It takes around 1.4 eV to lift an electron across the gap of Pb7Sb8S19. $E_g$(PbGa2S4) = 2.38 eV. The gap in Pb7S2Br10 amounts to around 2.0 eV. Another example is PbSe, with a gap of approximately 0.27 eV.